- RhAs2 (P21/c, arsenopyrite type, for As-As, 298 K): bond length (experimental) 2.49 Å
- Ca1.05Mg0.27Fe0.63Mn0.05(CO3)2 (R-3, ankerite, for Ca-O): bond length (experimental) 2.371 Å
- Na3Au(S2O3)2(H2O)2 (for Au-S): bond length (experimental) 2.28 Å
- Zn0.836Mg0.164Fe(SO4)2(OH)(H2O)7 (zincobotryogen, mean over S(2)O4 tetrahedron, for S-O): bond length (experimental) 1.473 Å